- Sn (Fd-3m, α (grey tin), mean over 8 to 13 C, 281 to 286 K): heat capacity (lab-measured) 24.5 J/(mol K)